Measured properties

Measurements on (ZrO2)0.88(Y2O3)0.12 (for O, 673 to 773 K) yield an activation energy of ionic conduction of 1.2 eV. Measurements on AgI (α, for Ag) yield an activation energy of ionic conduction of 0.06 eV. By experiment, one obtains for PbF2 (Fm-3m, β, fluorite, for F) an activation energy of ionic conduction of 0.45 eV. By experiment, one obtains for La0.9Sr0.1Ga0.8Mg0.2O3 (ceramic, low-temperature range, oxygen-deficient, O3-delta, for O) an activation energy of ionic conduction of 1.08 eV. By experiment, one obtains for CsCl (β, 423 to 733 K) an activation energy of ionic conduction of 1.05 eV. Measurements on Bi2W0.95Ta0.05O5.975 (extrinsic, high-temperature region, for O) yield an activation energy of ionic conduction of 0.5 eV. Measurements on NaSbO3 (cubic, cubic structure stabilized by NaF, for Na) yield an activation energy of ionic conduction of 0.35 eV. By experiment, one obtains for Ce0.9Ca0.1O1.9 (fluorite, low temperature, average over 0.003-0.15 Ca, for O, 500 K) an activation energy of ionic conduction of 0.93 eV.